{"formula": "GaTe", "source": "measured", "melting point [°C]": 824}
{"formula": "Na2SO4(H2O)10 (incongruent)", "source": "measured", "melting point [°C]": 31}
{"formula": "PbSe (clausthalite)", "source": "measured", "melting point [°C]": 1065}
{"formula": "Ag8SiSe6", "source": "measured", "melting point [°C]": 930}
{"formula": "La2O3 (approximate value)", "source": "measured", "melting point [°C]": 2249}
{"formula": "Cu2Mg", "source": "measured", "melting point [°C]": 819}
{"formula": "Cu2O (cuprite)", "source": "measured", "melting point [°C]": 1236}
{"formula": "La(NO3)3(H2O)6", "source": "measured", "melting point [°C]": 65}
{"formula": "Tl2LiGdBr6 (10% Ce-doped)", "source": "measured", "melting point [°C]": 450}
{"formula": "B (β rhombohedral)", "source": "measured", "melting point [°C]": 2092}
{"formula": "BaSiO3 (orthorhombic)", "source": "measured", "melting point [°C]": 1604}
{"formula": "NiSi", "source": "measured", "melting point [°C]": 996}